SiC (P63mc, at 467 nm, 6H, in the basal plane) by measurement -> refractive index 2.7074
BaTiO3 (average) by measurement -> refractive index 2.4
KMnF3 (at 579.1 nm, cubic, 298 K) by measurement -> refractive index 1.4472
Mo (at 563.5 nm) by measurement -> refractive index 3.76
Na2CO3(H2O)10 (Cc, at 589 nm, natron, least principal value) by measurement -> refractive index 1.405
Al2O3 (R-3c, at 589 nm, corundum, synthetic colour-change sapphire, lightly doped, greatest principal value) by measurement -> refractive index 1.77
BaB2O4 (R3c, at 1079.5 nm, β, in the basal plane) by measurement -> refractive index 1.6542
AlO(OH) (at 589 nm, diaspore, anisotropic crystal) by measurement -> refractive index 1.72
Ca3Fe2Si3O12 (Ia-3d, at 589 nm, garnet, demantoid) by measurement -> refractive index 1.88
Ag (film, at 2000 nm, evaporated) by measurement -> refractive index 0.48
Be2SiO4 (at 589 nm, phenakite, mean of principal indices) by measurement -> refractive index 1.662
BiAsO4 (at 589 nm, rooseveltite, greatest principal value) by measurement -> refractive index 2.18
Mn3(AsO3)2 (at 589 nm, armangite, along c) by measurement -> refractive index 1.99
SiO2 (film, at 550 nm) by measurement -> refractive index 1.46
LiGaO2 (at 580 nm, least principal value) by measurement -> refractive index 1.7351
SiO2 (P41212, at 589 nm, α-cristobalite, along c) by measurement -> refractive index 1.482
Li2Si2O5 (at 589 nm, orthorhombic, middle principal value) by measurement -> refractive index 1.55
CaCO3 (R-3c, at 643 nm, calcite, along c, 291 K) by measurement -> refractive index 1.4849
GaAs (at 600 nm) by measurement -> refractive index 3.914
NaAl(SO4)2(H2O)12 (at 589 nm, alum, relative to air, 290 to 301 K) by measurement -> refractive index 1.4388
PbMoO4 (at 589 nm, wulfenite, in the basal plane) by measurement -> refractive index 2.403
CsGd(SO4)2(H2O)4 (P21/c, at 665 nm, middle principal value) by measurement -> refractive index 1.542
H8KFe3(PO4)6(H2O)6 (at 589 nm, greatest principal value) by measurement -> refractive index 1.601
NiAs (at 589 nm, along c) by measurement -> refractive index 1.8
NaAl3Si3O10(OH)2 (at 589 nm, paragonite, least principal value) by measurement -> refractive index 1.564
CeFCO3 (at 589 nm, bastnaesite, in the basal plane) by measurement -> refractive index 1.717
Na12Mg7(SO4)13(H2O)15 (at 589 nm, löweite, in the basal plane) by measurement -> refractive index 1.495
CaMn(CO3)2 (at 589 nm, in the basal plane) by measurement -> refractive index 1.741
Ba6Ca6Mg(CO3)13 (at 589 nm, benstonite, in the basal plane) by measurement -> refractive index 1.69
H2Na2Ca(PO4)2(H2O)3 (at 589 nm, least principal value) by measurement -> refractive index 1.496
Fe2SiO4 (Pnma, at 589 nm, fayalite, greatest principal value) by measurement -> refractive index 1.886
Ge (at 562 nm, bulk sample) by measurement -> refractive index 5.15